compound	superconducting temperature (experimental) [K]
NaFeAs (filamentary superconductivity only, not bulk)	23